formula, source, activation energy of diffusion [kcal/mol]
"Ni0.5101Ga0.4899 (polycrystal, for Ga, 1083 to 1384 K)", measured, 36.7
"Pb (for Tl, 479 to 596 K)", measured, 24.3
"U (polycrystal, α, for U, 853 to 923 K)", measured, 40
"Ta (polycrystal, for C, 1723 to 2473 K)", measured, 40.3